formula	density (measured) [g/cm³]
MgO (periclase)	3.6